Q: What saturation moment per atom has been measured for Ho0.5Nd0.5Al2 (4.2 K)?
A: 1.17 μB.